| Compound | Band gap (eV) |
|---|---|
| Hg3S2Cl2 | 2.56 |
| Hg3Li | 0 |